Laboratory data

- Zr0.85Ca0.15O1.85 (Fm-3m, fluorite, oxygen vacancy migration, for O): activation energy of diffusion (measured) 120 kJ/mol
- Ni (polycrystal, volume diffusion, for S, 1073 to 1273 K): activation energy of diffusion (measured) 192 kJ/mol
- TiC (for C): activation energy of diffusion (measured) 399 kJ/mol
- AgI (α, for I): activation energy of diffusion (measured) 61 kJ/mol
- V0.985Zr0.015 (polycrystal, for Zr, 1578 to 1888 K): activation energy of diffusion (measured) 379 kJ/mol
- Ag (for Au, 903 to 1283 K): activation energy of diffusion (measured) 202 kJ/mol
- Nb (for Ti, 1267 to 1765 K): activation energy of diffusion (measured) 364 kJ/mol
- Ti0.88Al0.12 (β, chemical diffusion, for Al, 1256 to 1523 K): activation energy of diffusion (measured) 107 kJ/mol